Task: give the experimental result for K4MnCl6 (R-3c, at 589 nm, chlormanganokalite, in the basal plane).
Answer: refractive index 1.59

Q: What refractive index has been measured for KIO4 (at 589 nm, tetragonal, along c, 298 K)?
A: 1.6476.

Task: give the experimental result for Zn2Pb(AsO4)2(H2O)2 (at 589 nm, least principal value).
Answer: refractive index 1.72

Q: What refractive index has been measured for Si (at 1395 nm, 293 K)?
A: 3.492.

Task: give the experimental result for HCa2Fe2Si5O15 (at 589 nm, babingtonite, least principal value).
Answer: refractive index 1.72

Task: give the experimental result for BaTiO3 (at 514 nm).
Answer: refractive index 2.49

Task: give the experimental result for Mg3SO4B2O4(OH)2(H2O)4 (at 589 nm, sulfoborite, greatest principal value).
Answer: refractive index 1.551

Q: What refractive index has been measured for CaMoO4 (at 589 nm, powellite, in the basal plane)?
A: 1.97.

Q: What refractive index has been measured for CaCl2 (at 589 nm, greatest principal value)?
A: 1.613.

Q: What refractive index has been measured for Sr0.75Ba0.25Nb2O6 (at 633 nm, tetragonal tungsten bronze, along c, 298 K)?
A: 2.299.

Task: give the experimental result for NaF (at 10600 nm).
Answer: refractive index 1.2

Q: What refractive index has been measured for CuSiF6(H2O)6 (at 656 nm, along c)?
A: 1.4062.

Task: give the experimental result for Bi12SiO20 (at 488 nm).
Answer: refractive index 2.65

Q: What refractive index has been measured for Ca2Mg5Si8O22(OH)2 (at 589 nm, tremolite, greatest principal value)?
A: 1.622.

Q: What refractive index has been measured for SiO2 (at 768 nm, α-quartz, in the basal plane, 298 K)?
A: 1.539.

Task: give the experimental result for LaSc3(BO3)4 (at 1000 nm, along x).
Answer: refractive index 1.828